ZnO (hexagonal (C6v), A band, in the basal plane) | measured | hole mass 0.45 m_e